- BiNbO4 (ceramic, at microwave frequency, Nb may be partly substituted by V): static permittivity (lab-measured) 43
- InAs (zincblende, 298 K): static permittivity (lab-measured) 15.2
- ZnO (along c): static permittivity (lab-measured) 8.57
- CuO: static permittivity (lab-measured) 18
- SiO2 (amorphous, fused quartz, at 2.5 GHz, 298 K): static permittivity (lab-measured) 3.78
- SrLaGa3O7 (microwave frequency, in the basal plane, 300 K): static permittivity (lab-measured) 12.85
- CaCO3 (R-3c, calcite, at 1 kHz, along c, 293 K): static permittivity (lab-measured) 8
- SiO2 (along x axis, along a): static permittivity (lab-measured) 4.34
- Ba0.54Sr0.46Ti0.9Ga0.05Ta0.05O3 (ceramic, cubic perovskite solid solution, at 1.73 GHz, 82% dense): static permittivity (lab-measured) 592.4
- SiO2 (amorphous, silica glass, at 1 MHz, typical value): static permittivity (lab-measured) 3.8
- Al2O3 (ceramic, at 1 kHz, 99% pure, density 3.83 g/cm3, 298 K): static permittivity (lab-measured) 9.4
- AgNb0.5Ta0.5O3 (ceramic, at 2.4 GHz): static permittivity (lab-measured) 285
- Pb0.9Sr0.1(Zr0.53Ti0.47)O3 (ceramic, eps33 at constant stress, poled ceramic, 298 K): static permittivity (lab-measured) 1129
- SiO2 (amorphous, film, sputtered): static permittivity (lab-measured) 3.94
- Sr3CaTa2O9 (ceramic, perovskite, microwave, about 7 GHz): static permittivity (lab-measured) 22
- Sm(Nb0.5Ta0.5)TiO6 (ceramic, microwave frequency): static permittivity (lab-measured) 39.3
- LaGaO3 (GdFeO3 type): static permittivity (lab-measured) 25
- NaF (298 K): static permittivity (lab-measured) 5
- Pb0.4Ca0.6((Fe0.5Nb0.5)0.95Sn0.05)O3 (ceramic, microwave frequency): static permittivity (lab-measured) 81
- Ca0.8Nd0.1333TiO3 (ceramic, at microwave frequency): static permittivity (lab-measured) 119
- Ca0.4Li0.25Nd0.2833Dy0.0333TiO3 (ceramic, microwave): static permittivity (lab-measured) 103
- BeO (ceramic, 99.5% BeO, at 1 GHz, 298 K): static permittivity (lab-measured) 6.5
- Ca0.65La0.35Ti0.65Al0.35O3 (ceramic, microwave frequency, sintered at 1450 C): static permittivity (lab-measured) 44
- Pb(Ti0.46Zr0.54)O3 (ceramic, perovskite, rhombohedral, poled, free (constant stress), c = poling axis, along c): static permittivity (lab-measured) 450